composition, source, density [g/cm³]
"PbWO4 (I41/a, scheelite, X-ray density)", lab-measured, 8.2
"MgTiO3 (R-3, geikielite, 299 K)", lab-measured, 3.9
"Mg7Si8O22(OH)2 (Pnma, anthophyllite)", lab-measured, 2.9
Tl2Sn2S3 (monoclinic), lab-measured, 6.5
"Al2SiO4F2 (topaz, natural, 20.42% F, 0.29% water)", lab-measured, 3.6
Cu2SnS3 (monoclinic), lab-measured, 4.7
"Cs2ZnGe3Se8 (orthorhombic, calculated from X-ray cell)", lab-measured, 4.6
Li2SO4 (288 K), lab-measured, 2.2
"LuB12 (cubic, theoretical density from lattice)", lab-measured, 4.9
Ce2S3, lab-measured, 5.2
NaBH4 (face-centred cubic), lab-measured, 1.1
"K2SnO3 (Pnma, X-ray density)", lab-measured, 3.8
"Cu2GeS3 (β, cubic, calculated from X-ray cell)", lab-measured, 4.4
"Tb3Ga5O12 (Ia-3d, garnet)", lab-measured, 7.1
BN (300 K), lab-measured, 2.2
"CaCO3 (calcite, specific gravity)", lab-measured, 2.7
"FeSO4(H2O)7 (copperas, 287.65 K)", lab-measured, 1.9
"YN (cubic, theoretical (fully dense) density)", lab-measured, 5.9
CeBr3, lab-measured, 5.1
CaSeO4(H2O)2 (293 K), lab-measured, 2.7
"InP (F-43m, zincblende, 1223 K)", lab-measured, 4.6
"Pb2Ni3S2 (R-3m, shandite, calculated from X-ray cell)", lab-measured, 8.9
"BeO (β, tetragonal, theoretical density, high-temperature phase)", lab-measured, 2.7
"Te (P3121, polycrystal, trigonal, minority phase in sintered SnTe pellet)", lab-measured, 6.1